{"formula": "ZrO2 (298 K)", "source": "experimental", "standard entropy [cal/(mol K)]": 12}
{"formula": "NpO2 (298 K)", "source": "experimental", "standard entropy [cal/(mol K)]": 19.19}
{"formula": "MnTe (polycrystal, heat capacity extrapolated below 54 K, 298.1 K)", "source": "experimental", "standard entropy [cal/(mol K)]": 22.4}
{"formula": "Ca5(PO4)3OH (hydroxylapatite, hexagonal, 298 K)", "source": "experimental", "standard entropy [cal/(mol K)]": 93.3}
{"formula": "MnF2 (298 K)", "source": "experimental", "standard entropy [cal/(mol K)]": 22.3}
{"formula": "Pu (α, 298 K)", "source": "experimental", "standard entropy [cal/(mol K)]": 12.3}
{"formula": "Na (bcc)", "source": "experimental", "standard entropy [cal/(mol K)]": 12.23}
{"formula": "Li2SO4 (298 K)", "source": "experimental", "standard entropy [cal/(mol K)]": 27}
{"formula": "K2SiO3 (orthorhombic, 298 K)", "source": "experimental", "standard entropy [cal/(mol K)]": 34.9}